composition & method & bond length [Å] \\
\hline
MgZn2 (P63/mmc, MgZn2 type, for Mg-Mg) & experiment & 3.2 \\
Co3(AsO4)2 (P21/c, As(1)-O(14), for As-O) & experiment & 1.7 \\
MnSO4(H2O) (C2/c, monoclinic, kieserite type, S-O(1), for S-O) & experiment & 1.5 \\
(ClS)2N(MoCl5(NSCl)) (P21/c, for Mo-N) & experiment & 1.8 \\